Values from experiment

formula, source, cohesive energy [kJ/mol]
"Be (standard enthalpy of atomisation, 298 K)", measured, 324